Measured properties

Al by measurement -> vacancy formation energy 0.68 eV
Au (from vacancy concentration near melting, formation entropy taken as 1.5k, for Au) by measurement -> vacancy formation energy 1 eV
Si (approximate value, hydrogen-doped samples) by measurement -> vacancy formation energy 4 eV
Nb (bcc) by measurement -> vacancy formation energy 2.75 eV
La0.6Sr0.4Co0.2Fe0.8O3 (apparent enthalpy from Arrhenius plot of equilibrium vacancy concentration in air, for O) by measurement -> vacancy formation energy 1.01 eV
Pt by measurement -> vacancy formation energy 1.3 eV
Cs by measurement -> vacancy formation energy 0.3 eV
Sn (I41/amd, white tin (tetragonal), for Sn) by measurement -> vacancy formation energy 0.56 eV
Ge (for Ge) by measurement -> vacancy formation energy 2 eV
Fe76.3Al23.7 (effective formation enthalpy) by measurement -> vacancy formation energy 1.18 eV
W by measurement -> vacancy formation energy 3.51 eV
Ag (rounded to one significant figure, for Ag) by measurement -> vacancy formation energy 1 eV